Experimental results

[lab-measured] Y2.85Yb0.15Al5O12 (5.0 at% Yb-doped YAG): thermal conductivity = 6.8 W/(m K)
[lab-measured] La2S3 (293 K): thermal conductivity = 2.3 W/(m K)
[lab-measured] Cu (99.98% pure, annealed, 100 K): thermal conductivity = 480 W/(m K)
[lab-measured] BeO (ceramic, purity >99.5%): thermal conductivity = 255 W/(m K)